Researchers measured GaN (F-43m, zincblende, 300 K) and found that its band gap is 3.28 eV.

When BN (298 K) is measured, the band gap is 5.8 eV.

When Ga0.5In0.5P (R3m, film, CuPt-type ordered, direct, partially ordered alloy, grown at 700 C, electroreflectance, 15 K) is measured, the band gap is 1.89 eV.

When BN (h-BN, approximate value) is measured, the band gap is 5.9 eV.

When CuGaTe2 is measured, the band gap is 1.24 eV.

When ZnO (P63mc, wurtzite, bulk) is measured, the band gap is 3.36 eV.

Researchers measured ZnS and found that its band gap is 3.85 eV.

Researchers measured BaCeO3 (perovskite) and found that its band gap is 3.2 eV.